Values from experiment

Experiment gives CuCrO2 (R-3m, polycrystal, delafossite) a Néel temperature of 24 K.

Experiment gives EuAl2Si2 a Néel temperature of 36 K.

Experiments find that Fe2VSi (quenched from 1073 K, commensurate order, sample-dependent) has a Néel temperature of 42 K.

Experiment gives LaMnO3 (Pnma, orthorhombic perovskite, A-type antiferromagnet) a Néel temperature of 141 K.

Experiments find that GdMn2Ge2 (I4/mmm, ThCr2Si2 type, Mn sublattice ordering; ferrimagnetic below 95 K) has a Néel temperature of 363 K.

Experiment gives RbCoF3 (perovskite) a Néel temperature of 100 K.

Experiment gives PrGa2 (P6/mmm, AlB2 type) a Néel temperature of 7 K.

Experiment gives LuFeO3 (Pnma, orthorhombic perovskite, Pnma) a Néel temperature of 622 K.

Experiments find that HoRh2Si2 (polycrystal) has a Néel temperature of 27 K.

Experiment gives CoCs3Cl5 a Néel temperature of 0.53 K.

Experiments find that Mn2N (approximate) has a Néel temperature of 301 K.

Experiments find that LaCrO3 (approximate) has a Néel temperature of 280 K.

Experiment gives Eu (Im-3m, bcc) a Néel temperature of 88 K.

Experiments find that CeSb (Fm-3m, NaCl type, first-order transition, zero field) has a Néel temperature of 16 K.

Experiment gives FeO (Fm-3m, rock salt, nominal composition, actually Fe-deficient) a Néel temperature of 198 K.

Experiment gives NdRh4B4 (upper of two antiferromagnetic transitions) a Néel temperature of 1.5 K.

Experiments find that ErFeO3 (rare-earth sublattice ordering only) has a Néel temperature of 4.1 K.

Experiment gives Nd a Néel temperature of 18 K.

Experiments find that SrFeO3 has a Néel temperature of 130 K.

Experiments find that GdBa2Cu3O7 (ordering of Gd ions, approximate) has a Néel temperature of 2.3 K.

Experiment gives Nd (listed as ordinary) a Néel temperature of 8 K.

Experiments find that TmB2C2 has a Néel temperature of 16 K.

Experiments find that Li0.77FePS3 (lithium intercalated) has a Néel temperature of 56 K.

Experiment gives SrFeO3 (cubic perovskite) a Néel temperature of 134 K.